As measured, Ca (specific gravity) is found to have a density of 1.55 g/cm³.
As measured, MgCO3 (magnesite, calculated from X-ray cell) is found to have a density of 3.009 g/cm³.
Ge8Sb2Te11 (experimental, crystalline state) was studied experimentally, and its density equals 6 g/cm³.
As measured, Al2O3 (ceramic, true specific gravity, 99.2% Al2O3) is found to have a density of 3.95 g/cm³.
Mg2B2O5 (whiskers, printed as relative density) was studied experimentally, and its density equals 2.91 g/cm³.
As measured, MoP is found to have a density of 7.271 g/cm³.
CdNd2S4 (I-43d, Th3P4 type) was studied experimentally, and its density equals 5.47 g/cm³.
USi2 (β) was studied experimentally, and its density equals 9.25 g/cm³.
As measured, PbS (galena, approximate, 298 K) is found to have a density of 7.58 g/cm³.
Fe2B(PO4)3 (hexagonal, calculated from X-ray cell) was studied experimentally, and its density equals 3.263 g/cm³.
Pb6Sb14S27 (P63, zinckenite) was studied experimentally, and its density equals 5.36 g/cm³.
As measured, C60 (Immm, orthorhombic 3D polymer, 2D polymer recompressed at 15 GPa, 600 C) is found to have a density of 2.78 g/cm³.
Li7Ge2 (Cmmm) was studied experimentally, and its density equals 2.25 g/cm³.
Al (industrial-grade aluminium) was studied experimentally, and its density equals 2.7 g/cm³.
KAgF4 (I4/mcm, powder, KBrF4 type, X-ray density) was studied experimentally, and its density equals 3.81 g/cm³.
As measured, Al9FeNi (T) is found to have a density of 3.4 g/cm³.
As measured, AcBr3 (printed as specific gravity) is found to have a density of 5.85 g/cm³.
As measured, Ag2AsS2 (dervillite) is found to have a density of 5.61 g/cm³.
As measured, YCrB4 (Pbam, YCrB4 type) is found to have a density of 5.14 g/cm³.
Cu2O was studied experimentally, and its density equals 6.2 g/cm³.
CaHPO4 was studied experimentally, and its density equals 2.9 g/cm³.
MgAlBO4 (sinhalite, natural gem, some iron) was studied experimentally, and its density equals 3.48 g/cm³.
LaNi5 (P6/mmm, CaCu5 type, from unit cell) was studied experimentally, and its density equals 8.27 g/cm³.
As measured, UO2Mo2O7(H2O)3 (iriginite, from X-ray cell) is found to have a density of 4 g/cm³.
Ba2GeS4 (orthorhombic) was studied experimentally, and its density equals 4.15 g/cm³.
As measured, NiO (Fm-3m, NaCl structure) is found to have a density of 6.809 g/cm³.
AgBr was studied experimentally, and its density equals 6.44 g/cm³.
KFe3(SO4)2(OH)6 (jarosite) was studied experimentally, and its density equals 3 g/cm³.
As measured, VP is found to have a density of 4.993 g/cm³.
SeOBr2 (P21, monoclinic) was studied experimentally, and its density equals 3.5 g/cm³.
As measured, Ca3(BO3)2 (R-3c, takedaite, calculated from cell) is found to have a density of 3.11 g/cm³.
CsSbClF3 (I-42m) was studied experimentally, and its density equals 3.98 g/cm³.